## Cr0.69Fe0.31 (for Cr, 1273 to 1548 K)
Experimental results
activation energy of diffusion: 76 kcal/mol

## Fe0.951Mn0.049 (polycrystal, for Mn, 983 to 1573 K)
Experimental results
activation energy of diffusion: 55 kcal/mol